Researchers measured SiO2 (β quartz, 873 K) and found that its density is 2.533 g/cm³.
Researchers measured In2Se3 (α) and found that its density is 5.77 g/cm³.
Researchers measured Pb (initial density of shock-compression samples) and found that its density is 11.35 g/cm³.
When Na2SO4(H2O)10 (P21/c, mirabilite, specific gravity) is measured, the density is 1.48 g/cm³.
When Ni (commercially pure nickel N6) is measured, the density is 8.89 g/cm³.
When CaSiO3 (wollastonite, natural near-ideal sample) is measured, the density is 2.882 g/cm³.
When Fe2O3 (alpha, haematite) is measured, the density is 5.25 g/cm³.
When SrYb2Se4 (Pnma, CaFe2O4 type) is measured, the density is 6.65 g/cm³.
Researchers measured K5Fe3(SO4)6(OH)2(H2O)9 (metavoltine, artificial, water content uncertain) and found that its density is 2.396 g/cm³.
Researchers measured Ga2O3 (β, monoclinic) and found that its density is 5.95 g/cm³.
When SiO2 (P63/mmc, β-tridymite, high-temperature form) is measured, the density is 2.197 g/cm³.
Researchers measured Sn (I41/amd, β-Sn, 298 K) and found that its density is 7.285 g/cm³.
Researchers measured Fe(H2O)4(N5)2(H2O)4 (205 K) and found that its density is 1.599 g/cm³.
When SrB6 (Pm-3m) is measured, the density is 3.3 g/cm³.
When Ag (Fm-3m, fcc, X-ray density, 298 K) is measured, the density is 10.501 g/cm³.
When C (hex) is measured, the density is 2.26 g/cm³.
Researchers measured K3Ga3Ge7Se20 (monoclinic, calculated from X-ray cell, 153 K) and found that its density is 4.191 g/cm³.
Researchers measured MgAl2(PO4)2(OH)2 (P21/c, lazulite, from X-ray cell) and found that its density is 3.09 g/cm³.
Researchers measured FeSO4(H2O)6 (C2/c, ferrohexahydrite) and found that its density is 1.934 g/cm³.
Researchers measured Mg3(AsO4)2(H2O)8 (hoernesite) and found that its density is 2.57 g/cm³.
When TiC is measured, the density is 4.89 g/cm³.
Researchers measured Pu (δ, cubic) and found that its density is 15.92 g/cm³.
Researchers measured Eu2GeS4 (Sr2GeS4 type, X-ray density) and found that its density is 4.8 g/cm³.
Researchers measured H2O (P63/mmc, ice Ih, 73.15 K) and found that its density is 0.9336 g/cm³.